In the laboratory, Os (thermionic) shows a work function of 5.9 eV.
In the laboratory, Pt (Fm-3m, fcc (A1)) shows a work function of 5.5 eV.
In the laboratory, WN (capacitor top electrode material) shows a work function of 5 eV.
In the laboratory, Rb shows a work function of 2.2 eV.
In the laboratory, Al (gate electrode metal) shows a work function of 4.1 eV.
In the laboratory, Ta shows a work function of 3.9 eV.
According to lab measurements, W (Im-3m, (111) face, bcc) has a work function of 4.5 eV.
According to lab measurements, YB6 (cubic hexaboride) has a work function of 2.2 eV.
In the laboratory, LaB6 shows a work function of 2.4 eV.
According to lab measurements, Ta (Richardson constant, A0 = 37.2 A/cm2K2) has a work function of 4.1 eV.
According to lab measurements, W has a work function of 4.5 eV.
In the laboratory, W2C shows a work function of 3.8 eV.
According to lab measurements, Si (undoped, 300 K) has a work function of 4.8 eV.
According to lab measurements, Ca (Fm-3m, α, fcc) has a work function of 2.8 eV.
In the laboratory, Ni (average of widely scattered measurements) shows a work function of 4.8 eV.
In the laboratory, Al ((111) face) shows a work function of 4.3 eV.